{"formula": "Fe0.404Cr0.163Ni0.433 (fcc, for Ni)", "source": "experimental", "activation energy of diffusion [kJ/mol]": 293}
{"formula": "Mn0.206Ti0.794 (polycrystal, for Ti, 1083 to 1523 K)", "source": "experimental", "activation energy of diffusion [kJ/mol]": 207.7}
{"formula": "ZrO2 (for Zr)", "source": "experimental", "activation energy of diffusion [kJ/mol]": 389}
{"formula": "CaMgSi2O6 (diopside, for Sr, along a)", "source": "experimental", "activation energy of diffusion [kJ/mol]": 452}
{"formula": "Au (for In, 973 to 1278 K)", "source": "experimental", "activation energy of diffusion [kJ/mol]": 154}
{"formula": "CaCO3 (calcite, for Sr)", "source": "experimental", "activation energy of diffusion [kJ/mol]": 132}
{"formula": "NaCl (halite, intrinsic, volume diffusion, for Cl)", "source": "experimental", "activation energy of diffusion [kJ/mol]": 201}
{"formula": "Fe0.9755V0.0245 (polycrystal, for C, 1173 to 1598 K)", "source": "experimental", "activation energy of diffusion [kJ/mol]": 170.4}